Reported measurements

composition & method & Debye temperature [K] \\
\hline
Rb (fit at T near theta/2, calorimetric) & experiment & 60 \\
Mg (Gruneisen theta from resistivity, resistivity) & experiment & 340 \\
Fe (low temperature limit) & experiment & 470 \\
Bi (bulk, 300 K) & experiment & 112 \\
Cu2S (superionic cubic) & experiment & 145 \\
Ag (best overall fit to heat capacity data, calorimetric) & experiment & 225 \\
Fe (calorimetric) & experiment & 450 \\
Mo (bcc, calorimetric, 0 K) & experiment & 459 \\
Ga (approximate value, intermediate temperature range, calorimetric) & experiment & 220 \\
Ti2O3 (R-3c, α-Al2O3 type (trigonal), from Hill average moduli, elastic, 300 K) & experiment & 690 \\
Al (from room-temperature elastic data, elastic) & experiment & 402 \\
Na (Debye fit to specific heat over the temperature range, calorimetric, 50 to 240 K) & experiment & 172 \\